As measured, NaBO2 (hexagonal, 298 K) is found to have a formation enthalpy of -976 kJ/mol. As measured, Cr2O3 (298.15 K) is found to have a formation enthalpy of -1140 kJ/mol. CaSe (Fm-3m, B1, 298.15 K) was studied experimentally, and its formation enthalpy equals -368 kJ/mol. NiSb (298 K) was studied experimentally, and its formation enthalpy equals -66 kJ/mol.